Reported measurements

- Al0.34Cr0.22Nb0.11Si0.11Ti0.22N (Fm-3m, film, NaCl type fcc, deposited at -100 V bias): Young's modulus (experimental) 350 GPa
- InP (F-43m, zincblende, from measured elastic constants, along [011], 300 K): Young's modulus (experimental) 93.03 GPa
- BN (F-43m, zinc blende, derived from elastic constants, along [100], 300 K): Young's modulus (experimental) 748 GPa
- Nb0.75Zr0.25 (polycrystal, 0.25 mm wire, 300 K): Young's modulus (experimental) 84.8 GPa
- Al2O3 (R-3c, α (corundum)): Young's modulus (experimental) 480 GPa
- Si3N4 (ceramic, pressureless sintered): Young's modulus (experimental) 294 GPa
- ZrC (Fm-3m, cubic, NaCl-type): Young's modulus (experimental) 407 GPa
- Ge (from cubic elastic compliance, 1/s11, along [100]): Young's modulus (experimental) 103 GPa
- W (298 K): Young's modulus (experimental) 414.4 GPa
- Al2O3 (ceramic, 298 K): Young's modulus (experimental) 409.2 GPa
- SiO2 (amorphous, film, thermal oxide, 1 um thick): Young's modulus (experimental) 64 GPa
- Ag (Fm-3m, fcc (A1), in tension): Young's modulus (experimental) 75.8 GPa